Measured properties

formula	density (lab-measured) [g/cm³]
U (X-ray density, from a tentative monoclinic cell)	19
KNO3 (specific gravity)	2.1
UO2 (ceramic, true density)	11
W2C (hexagonal close-packed, directly measured density)	17
UO2 (theoretical density)	11
FeTiO3 (R-3, ilmenite)	4.5
KY(SeO3)2 (Pnma, calculated from X-ray cell)	3.8
SrSO4 (Pnma, celestite)	3.9